Researchers measured H2O (ice, 269 K) and found that its shear modulus is 3.63 GPa.
When BeO (ceramic) is measured, the shear modulus is 147 GPa.
When Fe2SiO4 (α (olivine), 300 K) is measured, the shear modulus is 51 GPa.
When Cd (polycrystal, cast block, average over directions) is measured, the shear modulus is 24 GPa.
Researchers measured TaC and found that its shear modulus is 221 GPa.
When Mg (resolved on {0001}<11-20> slip system, relaxed and unrelaxed equal) is measured, the shear modulus is 18.4 GPa.
Researchers measured Pt0.552Rh0.448 (30 wt% Rh, 1373 K) and found that its shear modulus is 74.7 GPa.
When FeS2 (pyrite, isotropic average from single-crystal constants, 298 K) is measured, the shear modulus is 125.7 GPa.